Measured properties

formula	melting point (measured) [°C]
Na2P2O7(H2O)10	70
ZrO2 (average of four reported measurements)	2700
CsAgBr2	265
MoC (hexagonal)	2577
Ho2GeB4O11	1124
As (sublimes at 613 C, so melts only under pressure)	814
SrMg2	680
Cs4GeP4Se12 (orthorhombic, congruent)	426